Reported measurements

- Al2SiO4F2 (at 589 nm, topaz, white and blue natural topaz, least principal value): refractive index (measured) 1.61